W ((110) face, 100 g load, grown on a Pintsch wire) was studied experimentally, and its Vickers hardness equals 395 kgf/mm².
As measured, Fe3Si (particles in silicon-containing brass) is found to have a Vickers hardness of 950 kgf/mm².
As measured, Al (electrolytically polished) is found to have a Vickers hardness of 15 kgf/mm².
NbSi2 (hexagonal, HV 0.1) was studied experimentally, and its Vickers hardness equals 1050 kgf/mm².
NbSi2 (HV 0.10 (100 gf load)) was studied experimentally, and its Vickers hardness equals 1050 kgf/mm².
As measured, TiSi2 is found to have a Vickers hardness of 892 kgf/mm².
Pd80Si20 (amorphous, metallic glass) was studied experimentally, and its Vickers hardness equals 325 kgf/mm².
As measured, MgAl2O4 (ceramic, spinel, approximate) is found to have a Vickers hardness of 1600 kgf/mm².